formula, source, piezoelectric coefficient e15 [C/m²]
"AlN (P63mc, film, wurtzite, epitaxial, dc magnetron sputtered on (0001) Al2O3)", experimental, -0.48
Li2B4O7, experimental, 0.36